formula	magnetic order (measured)
YBa2Cu3O6 (tetragonal, Cu moments in CuO2 planes, oxygen content about 6)	antiferromagnetic
Ba2FeSbO6 (hexagonal perovskite)	antiferromagnetic
Rh2CoSn	ferromagnetic
Fe85Ni5Zr10 (amorphous)	ferromagnetic
NaHoMnWO6 (P21)	antiferromagnetic
Mn3Pt (fcc, atomically disordered)	antiferromagnetic
SmCoAsO (polycrystal, zero-field ground state; ferromagnetic at intermediate temperature)	antiferromagnetic
Er (hexagonal, conical)	ferromagnetic
NdMnO3 (A-type, Mn sublattice)	antiferromagnetic
GdNi2	ferromagnetic
NiNMn3 (cubic, triangular Γ5g, below 180 K)	antiferromagnetic
NiAs2O6	antiferromagnetic
CrSe (hexagonal, triangular)	antiferromagnetic
NdCu3Mn4O12 (Im-3, A-site-ordered perovskite)	ferrimagnetic
MnCu2Al (ordered β-phase)	ferromagnetic
Ni52Mn12.5Fe12.5Ga23	ferromagnetic